Reported measurements

[lab-measured] YbC2: Curie-Weiss temperature = -388 K
[lab-measured] NdAg2In (Fm-3m, L2_1 (Heusler)): Curie-Weiss temperature = -24 K
[lab-measured] MnAl0.75Fe0.25F5: Curie-Weiss temperature = -62 K
[lab-measured] Fe2O3 (R-3c, α, Cr2O3 type): Curie-Weiss temperature = -2000 K
[lab-measured] GdRu2Si2: Curie-Weiss temperature = 39 K
[lab-measured] (Ru0.5Rh0.5)0.99Fe0.01 (P63/mmc, hcp, matrix susceptibility subtracted): Curie-Weiss temperature = -13 K
[lab-measured] Gd: Curie-Weiss temperature = 316 K
[lab-measured] Cr2S5 (fitted over 100-390 K): Curie-Weiss temperature = -428 K